## Al2SiO4F2 (topaz, along a)
Experimental results
static permittivity: 6.7

## (NH4)2SO4 (orthorhombic, along b, 298 K)
Experimental results
static permittivity: 9

## Ba0.8Na0.4Nb2O6 (unclamped, along c)
Experimental results
static permittivity: 50

## BeO (ceramic, microwave substrate)
Experimental results
static permittivity: 6.9

## BN (film, i-BN)
Experimental results
static permittivity: 4

## Bi2Se3 (from oscillator fit, free-carrier term separated, in the basal plane, 298 K)
Experimental results
static permittivity: 96

## Na2CO3(H2O)10 (at 1.6 MHz)
Experimental results
static permittivity: 5.3

## Si (at 10 GHz)
Experimental results
static permittivity: 11.7